Experiment gives Ge (first acceptor level, for Pt) a defect level above the valence band of 0.04 eV.
Experiments find that GaAs (acceptor, for Mn) has a defect level above the valence band of 0.11 eV.
Experiments find that Ge (substitutional, acceptor, for Cu) has a defect level above the valence band of 0.33 eV.
Experiment gives Si (double donor, Al++/Al+, tetrahedral interstitial site, for Al interstitial) a defect level above the valence band of 0.17 eV.
Experiment gives SiC (film, 6H, isolated boron acceptor, for B) a defect level above the valence band of 0.3 eV.
Experiments find that Si (donor, interstitial-substitutional pair, level FeIn 1, metastable at room temperature, activation energy, for FeIn pair) has a defect level above the valence band of 0.27 eV.
Experiment gives Si (for Co-H complex) a defect level above the valence band of 0.17 eV.
Experiment gives Si (Pt level nearest to midgap, for Pt) a defect level above the valence band of 0.32 eV.
Experiments find that Ge (acceptor, second ionization (Zn-), for Zn) has a defect level above the valence band of 0.09 eV.
Experiments find that InP (acceptor, for C) has a defect level above the valence band of 0.04 eV.
Experiment gives C (diamond, acceptor, heavily doped (2e17 cm-3 B), fit with microcanonical distribution including excited states, for B) a defect level above the valence band of 0.32 eV.
Experiments find that C (diamond, acceptor, for B) has a defect level above the valence band of 0.37 eV.